Experimental results

Experiment gives SrTiO3 (Nb-doped) an electron affinity of 4.1 eV. Experiment gives Ne (solid, 4.2 K) an electron affinity of -1.3 eV. Experiment gives InP an electron affinity of 4.5 eV. Experiment gives ZnS (F-43m, zincblende) an electron affinity of 3.9 eV. Experiment gives ZnSe an electron affinity of 4.06 eV. Experiments find that Al2O3 (film) has an electron affinity of 2.58 eV. Experiments find that Se has an electron affinity of 3.7 eV. Experiments find that Si (approximate value) has an electron affinity of 4.01 eV.